Tl3.4Zn4.3Al12Si12O48 (Pm-3m, zeolite A) | measured | unit cell a = 12.1 Å